Researchers measured InSe (powder, third-law, 298.15 K) and found that its standard entropy is 83.9 J/(mol K).

Researchers measured SrO (298 K) and found that its standard entropy is 54 J/(mol K).

Researchers measured NaO2 (298 K) and found that its standard entropy is 115.9 J/(mol K).

When HgTe (298 K) is measured, the standard entropy is 106.7 J/(mol K).

When BiOCl (tetragonal) is measured, the standard entropy is 103 J/(mol K).

When Ga2O3 (298 K) is measured, the standard entropy is 84.6 J/(mol K).

When Fe (298 K) is measured, the standard entropy is 27.8 J/(mol K).

When TlF (298 K) is measured, the standard entropy is 95.7 J/(mol K).

When Tl (hcp, 298 K) is measured, the standard entropy is 64.2 J/(mol K).

When NbN (cubic, 298 K) is measured, the standard entropy is 43.9 J/(mol K).

Researchers measured Sn (gray, 298 K) and found that its standard entropy is 44 J/(mol K).

When TlBr (298 K) is measured, the standard entropy is 120 J/(mol K).

Researchers measured UN1.01 (298 K) and found that its standard entropy is 62.22 J/(mol K).

Researchers measured MgBr2 (298 K) and found that its standard entropy is 117 J/(mol K).

Researchers measured MgV2O6 (298 K) and found that its standard entropy is 160.67 J/(mol K).

When ZrO2 (monoclinic, 298 K) is measured, the standard entropy is 50.367 J/(mol K).

Researchers measured Al2SiO5 (sillimanite, 298.15 K) and found that its standard entropy is 96.78 J/(mol K).

When Ho2O3 (Ia-3, 298 K) is measured, the standard entropy is 158.2 J/(mol K).

Researchers measured PbI2 (trigonal, 298 K) and found that its standard entropy is 174.8 J/(mol K).

When AgI (298 K) is measured, the standard entropy is 116 J/(mol K).

When SnO (298.15 K) is measured, the standard entropy is 57.17 J/(mol K).

When MgAl2O4 (spinel, inversion about 0.05, includes configurational entropy, 298 K) is measured, the standard entropy is 88.7 J/(mol K).

When As2O3 (298 K) is measured, the standard entropy is 117 J/(mol K).

When MgO (298 K) is measured, the standard entropy is 28 J/(mol K).

When ZnTe (F-43m, zincblende, 298 K) is measured, the standard entropy is 77.8 J/(mol K).

When SiC (β, cubic, 298 K) is measured, the standard entropy is 16.6 J/(mol K).

When CaMgSi2O6 (diopside, 298 K) is measured, the standard entropy is 142.93 J/(mol K).

Researchers measured MgCO3 (298 K) and found that its standard entropy is 66 J/(mol K).

Researchers measured Li2CO3 (298 K) and found that its standard entropy is 90.4 J/(mol K).

When BaCl2 (298.15 K) is measured, the standard entropy is 125.98 J/(mol K).

When Pu is measured, the standard entropy is 51.46 J/(mol K).

When Ca4Al2O7(H2O)13 (298 K) is measured, the standard entropy is 686.18 J/(mol K).